Experiments find that Nb2AlC (ceramic, 298 K) has a heat capacity of 86 J/(mol K). Experiments find that LuF3 has a heat capacity of 86.8 J/(mol K). Experiments find that KH2PO4 (at 273 or 293 K) has a heat capacity of 120 J/(mol K). Experiments find that As (298 K) has a heat capacity of 25 J/(mol K). Experiments find that Na (Im-3m, bcc, 298.15 K) has a heat capacity of 28.15 J/(mol K). Experiments find that S (mean over 0 to 100 C, 273 to 373 K) has a heat capacity of 22.4 J/(mol K). Experiments find that MgSiO3 (R-3, ilmenite, 300 K) has a heat capacity of 78 J/(mol K). Experiment gives Ge (mean over the temperature range, 273 to 373 K) a heat capacity of 22.4 J/(mol K).